Values from experiment

- CrSb (hexagonal layer): magnetic order (measured) antiferromagnetic
- DyFeO3 (compensated, between about 2 K and 50 K; weakly ferromagnetic (canted) above about 50 K): magnetic order (measured) antiferromagnetic
- FeGe (B35): magnetic order (measured) antiferromagnetic
- HoCoO3 (Pnma): magnetic order (measured) antiferromagnetic
- Ca2CuO3: magnetic order (measured) antiferromagnetic
- CoS1.7Se0.3 (Pa-3, pyrite): magnetic order (measured) antiferromagnetic
- Na2NiCoF7 (weberite type): magnetic order (measured) ferrimagnetic
- YbPtSb: magnetic order (measured) antiferromagnetic
- Ce2Ni2Sn: magnetic order (measured) antiferromagnetic
- DyGaO3 (orthorhombic): magnetic order (measured) antiferromagnetic
- Mn3N2: magnetic order (measured) antiferromagnetic
- CsFeF3 (hexagonal BaTiO3 type (6H)): magnetic order (measured) ferrimagnetic